Researchers measured PrB6 and found that its Néel temperature is 7 K.
When MnS (fcc cation lattice) is measured, the Néel temperature is 160 K.
Researchers measured DyAlO3 and found that its Néel temperature is 3.5 K.
When Fe3(PO4)2(H2O)8 (C2/m, vivianite) is measured, the Néel temperature is 8.8 K.
When Pr0.5Sr0.5MnO3 (approximate, first-order ferromagnetic to antiferromagnetic transition, at 100 Oe) is measured, the Néel temperature is 135 K.
Researchers measured YFeO3 (orthoferrite, canted antiferromagnet, printed as Tc) and found that its Néel temperature is 643 K.
Researchers measured U2N2As (P-3m1) and found that its Néel temperature is 406 K.
Researchers measured Tb (polycrystal, hcp) and found that its Néel temperature is 231 K.
When UAl8Mn4 (I4/mmm, ThMn12 type, approximate, from susceptibility anomaly) is measured, the Néel temperature is 180 K.
Researchers measured FeCl3(H2O)6 and found that its Néel temperature is 1.5 K.
When FeF2 (bct magnetic-ion lattice) is measured, the Néel temperature is 79 K.
Researchers measured CuCl2(H2O)2 and found that its Néel temperature is 4.3 K.
When ZnCr2Se4 (helical antiferromagnet) is measured, the Néel temperature is 21 K.
When CeRhIn5 is measured, the Néel temperature is 3.8 K.
When Au2Mn (polycrystal, approximate, helical order) is measured, the Néel temperature is 370 K.
When Sr2IrO4 (layered perovskite) is measured, the Néel temperature is 240 K.
When MnRh2O4 (approximate value) is measured, the Néel temperature is 20 K.
Researchers measured ErBa2Cu3O7 (slightly oxygen deficient) and found that its Néel temperature is 0.5 K.
When Ni(IO3)2(H2O)2 (powder, upper of two transitions, weak ferromagnetism from canting) is measured, the Néel temperature is 3.1 K.
When Tb (paramagnetic to helimagnetic transition) is measured, the Néel temperature is 230 K.
When Nd is measured, the Néel temperature is 19 K.
Researchers measured Y3Fe5O12 (amorphous, twin-roller quenched) and found that its Néel temperature is 40 K.
Researchers measured DyFe2Ge2 and found that its Néel temperature is 6 K.
Researchers measured Cr (Im-3m, polycrystal, bcc) and found that its Néel temperature is 310 K.
Researchers measured Mn3GaN0.82 (perovskite, on heating, first-order transition) and found that its Néel temperature is 422 K.
When HoB6 (coincides with ferroquadrupolar transition) is measured, the Néel temperature is 6 K.
When LaMnO3 (Pnma, orthorhombic perovskite, approximate; canted antiferromagnet) is measured, the Néel temperature is 140 K.
When CoCl2 (R-3m, CdCl2 type) is measured, the Néel temperature is 25 K.
Researchers measured Mn0.9Cu0.1 (γ) and found that its Néel temperature is 400 K.
Researchers measured Cs3CoBr5 and found that its Néel temperature is 0.28 K.
Researchers measured CrS (C2/c) and found that its Néel temperature is 460 K.
Researchers measured Na0.75CoO2 (γ, spin-density-wave transition, possibly phase-separated sample) and found that its Néel temperature is 22 K.